BiFeWO6 exhibits a bandgap of 2.35 eV. GaFeO3 has a bandgap of 2.7 eV.